Experiments find that FeTiO3 (ilmenite, Fe3+, for Fe) has a quadrupole splitting of 0.67 mm/s.

Experiment gives Fe3C (cementite, site Fe_S, above Curie temperature, for Fe) a quadrupole splitting of 0.58 mm/s.